## FePt3 (Fm-3m, disordered fcc, disordered by cold working)
Measured results
Curie temperature: 425 K

## La0.7Sr0.3CoO3 (perovskite, approximate)
Measured results
Curie temperature: 220 K

## Zr0.99Gd0.01Zn2
Measured results
Curie temperature: 7 K

## MnCr2O4 (ferrimagnetic, conical helix below 18 K)
Measured results
Curie temperature: 43 K

## SrAl1.6Fe10.4O19 (polycrystal, M-type)
Measured results
Curie temperature: 650 K

## La0.65Sr0.3Ce0.05Mn0.85Cu0.15O3 (rhombohedral)
Measured results
Curie temperature: 275 K

## Eu3Sr3C60 (polycrystal, bcc)
Measured results
Curie temperature: 12.8 K

## Gd2Co17 (R-3m, Th2Zn17 type)
Measured results
Curie temperature: 1218 K

## Tb (P63/mmc, hcp, ferromagnetic to helimagnetic)
Measured results
Curie temperature: 218 K

## Mn2FeReO6 (P21/c, double perovskite)
Measured results
Curie temperature: 520 K

## Ho (helical to conical ferromagnetic state, zero field)
Measured results
Curie temperature: 20 K

## FeRh (Pm-3m, B2, approximate; ferromagnetic phase, antiferromagnetic below about 350 K)
Measured results
Curie temperature: 700 K

## Nd0.15La0.35Sr0.355Ca0.145CoO3 (rhombohedral perovskite)
Measured results
Curie temperature: 233 K

## BaZn2Fe15AlO27 (ceramic, W-type hexagonal ferrite)
Measured results
Curie temperature: 613 K

## Ba2MnReO6 (double perovskite)
Measured results
Curie temperature: 110 K

## Ga0.947Mn0.053As (film, low-temperature MBE grown)
Measured results
Curie temperature: 110 K

## Fe0.58Cu0.42Cr2S4 (Fd-3m, spinel)
Measured results
Curie temperature: 315 K

## Ni3B7O13I (boracite, weak ferromagnet)
Measured results
Curie temperature: 64 K

## Fe7Se8 (NiAs-type)
Measured results
Curie temperature: 448 K

## BaZn0.5Ir0.5Fe11O19
Measured results
Curie temperature: 563 K

## Lu2Co17
Measured results
Curie temperature: 1196 K

## La0.7Sr0.3MnO3
Measured results
Curie temperature: 390 K

## Pr0.65Sr0.25Ca0.1MnO3 (Pnma, polycrystal, orthorhombic perovskite, in 0.05 T)
Measured results
Curie temperature: 244 K

## Ni80Pd20 (polycrystal)
Measured results
Curie temperature: 575 K

## Cr3Te4
Measured results
Curie temperature: 325 K

## CuCr2Se3.2Br0.8 (approximate)
Measured results
Curie temperature: 300 K

## Gd5Ge2Si1.2Sn0.8 (first-order magneto-structural transition)
Measured results
Curie temperature: 172.7 K

## GdGa
Measured results
Curie temperature: 210 K

## Gd(Co0.60Fe0.40)2 (Laves phase)
Measured results
Curie temperature: 710 K

## Mn0.95Fe2.05O4
Measured results
Curie temperature: 571 K

## GdFe3 (R-3m, PuNi3 type)
Measured results
Curie temperature: 728 K

## TbMn2Ge2 (low-temperature ferromagnetic phase; antiferromagnetic above this)
Measured results
Curie temperature: 110 K